Measured properties

composition	saturation moment per atom (measured) [μB]
MnAlGe (Cu2Sb type, spontaneous moment)	0.567
Co (fcc, approximate value)	1.7
Fe4N (cubic)	1.78
GaCMn3 (cubic perovskite, ferromagnetic cubic phase)	0.852
NiFe2O4 (Fd-3m, spinel, slowly cooled, 0 K)	0.327
Ce3Fe25.0Cr4.0H5.4 (C2/m, powder, 298 K)	0.909
Gd (saturation magnetization)	7.55
FePd3 (Pm-3m, Cu3Au type, atomically ordered, low temperature)	1.1
Co2FeAl (film, Heusler, epitaxial film)	1.25
Fe (Im-3m, bcc, ground state, T = 0)	2.216
MnSb (extrapolated to 0 K, 0 K)	1.76
ErPt2	2.49
Fe (derived from measured magnetisation and density)	2.18
Co2FeSi (film, Heusler, epitaxial film)	1.5
Mn2TiO4 (spinel)	0.0643
Fe2.33N (ε)	0.616
Ni0.8919Zn0.1081 (extrapolated to 0 K)	0.37
Ni0.8Zn0.2Fe2O4 (spinel)	0.5
GdCo2	1.63
Ni2MnIn (Fm-3m, L2_1)	1.11
Y2Fe17 (R-3m, Th2Zn17 type)	1.79
Gd2Ni17	0.463
Co (crystalline metal)	1.7
Gd3Fe5O12 (garnet, 0 K)	0.76
Ho0.2Gd0.8Al2 (4.2 K)	2.52
LuFe11.35Nb0.65 (ThMn12 type, 1.5 K)	1.58
Tb6Mn23	1.55
Tb3Fe5O12 (garnet, spontaneous magnetisation, along [111], 4.2 K)	0.8588
CoS2 (pyrite)	0.28
CeRh3B2 (P6/mmm)	0.0517
La0.9Sr0.1MnO3 (measured at 90 K, not extrapolated to 0 K, 90 K)	0.616
Ni (saturation value at 0 K, 0 K)	0.606